| compound | reflectance [%], measured |
|---|---|
| Pd4Cu3Zn (at 546 nm, bortnikovite, tetragonal, natural mineral with minor Pt and Fe) | 61.7 |